Values from experiment

Ho (P63/mmc, hcp) was studied experimentally, and its bulk modulus equals 39.67 GPa. Al2Ca was studied experimentally, and its bulk modulus equals 47 GPa. Al was studied experimentally, and its bulk modulus equals 72.8 GPa. CdTe was studied experimentally, and its bulk modulus equals 42.9 GPa.